| composition | density [g/cm³], measured |
|---|---|
| Pb2(UO2)(AsO4)2 (P-1, hallimondite, from X-ray cell) | 6.4 |
| PbO (P4/nmm, litharge, tetragonal, specific gravity of mineral, 298 K) | 9.14 |
| CdP2 (β, tetragonal) | 4.19 |
| Na6Si8O19 (amorphous) | 2.449 |